By experiment, one obtains for Al2O3 (for Al-O) a bond length of 1.9 Å.

Measurements on Bi2S3 (antimonite type, for Bi-S) yield a bond length of 2.6 Å.

By experiment, one obtains for RbIO3 (Pm-3m, perovskite, for Rb-O) a bond length of 3.2 Å.

Measurements on Nd2(SO4)3(H2O)8 (to O(7), longest of eight Nd-O, for Nd-O) yield a bond length of 2.555 Å.

By experiment, one obtains for CePd3S4 (Pm-3n, powder, NaPt3O4 type, for Pd-S) a bond length of 2.3734 Å.

By experiment, one obtains for TaN0.43 (P-31m, powder, β-Ta2N, for Ta-N) a bond length of 2.15 Å.

By experiment, one obtains for Xe (solid, for Xe-Xe) a bond length of 4.335 Å.

Measurements on Eu5Sn3S12 (Pmc21, shortest bond at Eu(4) site, for Eu-S) yield a bond length of 2.983 Å.

By experiment, one obtains for MnO2 (Pnma, ramsdellite, average of Mn-O bonds, for Mn-O) a bond length of 1.89 Å.

Measurements on V7O13 (P-1, Magnéli phase, triclinic, V2-V4 sites, in chain, metallic phase, for V-V, 298 K) yield a bond length of 2.94 Å.

By experiment, one obtains for HfCl4 (shortest (terminal) of three M-X distances in the MX6 octahedron, for Hf-Cl) a bond length of 2.295 Å.

By experiment, one obtains for Na2SeO4 (mean over SeO4 tetrahedron, for Se-O) a bond length of 1.654 Å.

By experiment, one obtains for In2Bi (for In-Bi) a bond length of 3.17 Å.

By experiment, one obtains for K2PtCl4 (for Pt-Cl) a bond length of 2.32 Å.

By experiment, one obtains for S (within S8 ring, for S-S) a bond length of 2.06 Å.

Measurements on Sr (γ, bcc, for Sr-Sr, 887 K) yield a bond length of 4.19 Å.